Values from experiment

When Al2SiO5 (Pnma, sillimanite, isotropic average) is measured, the Young's modulus is 236 GPa.
Researchers measured Al6Si2O13 (ceramic, mullite, whisker-free matrix) and found that its Young's modulus is 210 GPa.
Researchers measured CaCO3 (R-3c, calcite, along c) and found that its Young's modulus is 57.24 GPa.
Researchers measured WSe2 (monolayer) and found that its Young's modulus is 258.6 GPa.
When Bi2Te3 (R-3m, film, rhombohedral, c-axis textured, deposited at 250 °C, 29 nm crystallites) is measured, the Young's modulus is 98.3 GPa.
When BN (ceramic, hot-pressed, parallel orientation, 296 K) is measured, the Young's modulus is 85.91 GPa.
When Fe (polycrystal, annealed, commercial purity) is measured, the Young's modulus is 211 GPa.
Researchers measured Si3N4 (polycrystal) and found that its Young's modulus is 372 GPa.